Measured properties

SmBa2Cu3O7 (Pmmm, 123, maximum Tc; O7-delta) by measurement -> superconducting temperature 95 K